Measured properties

Experiment gives BaZrO3 (cubic) a unit cell of a = 4.185 Å. Experiment gives Yb0.33TaO3 (monoclinic perovskite, monoclinic angle is gamma) a unit cell of a = 3.79 Å, b = 3.8 Å, c = 7.7 Å. Experiments find that LaFeO3 (orthorhombic perovskite, Pbnm setting, 298 K) has a unit cell of a = 5.553 Å, b = 5.563 Å, c = 7.867 Å. Experiments find that NaCe(SO4)2(H2O) (P3121) has a unit cell of a = 7.013 Å, c = 12.92 Å. Experiment gives Co2MnSi (Fm-3m, L21, 298 K) a unit cell of a = 5.654 Å. Experiments find that NaNbO3 (Pm-3m, phase I, cubic perovskite, approximate value) has a unit cell of a = 3.93 Å. Experiments find that ZnO (hexagonal) has a unit cell of a = 3.253 Å. Experiment gives KB3O5 (high-pressure monoclinic polymorph) a unit cell of a = 9.608 Å, b = 8.77 Å, c = 9.099 Å. Experiment gives ZrC (fcc) a unit cell of a = 4.693 Å. Experiment gives Nd3Co13B2 (P6/mmm, 298 K) a unit cell of a = 5.072 Å. Experiment gives Ca(H2O)6I2 (P321) a unit cell of a = 8.4 Å, c = 4.25 Å. Experiment gives MnCoTiO4 (Fd-3m, spinel) a unit cell of a = 8.49 Å.